## Cd (at 0 or 20 °C, in the basal plane)
Lab-measured results
thermal conductivity: 105 W/(m K)

## TiC0.54 (approximate value, 293 K)
Lab-measured results
thermal conductivity: 6.61 W/(m K)

## Yb1.5Lu1.5Al5O12 (garnet, 50% Yb doped)
Lab-measured results
thermal conductivity: 7.1 W/(m K)

## Cu2GeTe3 (polycrystal, 298 K)
Lab-measured results
thermal conductivity: 13 W/(m K)

## Yb (298 K)
Lab-measured results
thermal conductivity: 38.5 W/(m K)

## BAs (F-43m, zincblende, grown by CVT with NH4I)
Lab-measured results
thermal conductivity: 1000 W/(m K)

## BeO (323 K)
Lab-measured results
thermal conductivity: 234.2 W/(m K)

## SiO2 (quartz, along c, 422 K)
Lab-measured results
thermal conductivity: 8.69 W/(m K)

## Al2O3 (ceramic, purity above 99.5%, 1773 K)
Lab-measured results
thermal conductivity: 7 W/(m K)

## Ru (polycrystal, 173.2 K)
Lab-measured results
thermal conductivity: 123 W/(m K)

## C (diamond, type IIb, 300 K)
Lab-measured results
thermal conductivity: 1340 W/(m K)

## B (300 K)
Lab-measured results
thermal conductivity: 27 W/(m K)

## Fe (Im-3m, bcc, 296 K)
Lab-measured results
thermal conductivity: 80.4 W/(m K)

## FeO (wustite, 1073 K)
Lab-measured results
thermal conductivity: 6 W/(m K)

## Mn (highest-purity specimen, 100 K)
Lab-measured results
thermal conductivity: 6 W/(m K)

## SiC (ceramic, dense sintered, 1% open porosity, 293 to 1273 K)
Lab-measured results
thermal conductivity: 70 W/(m K)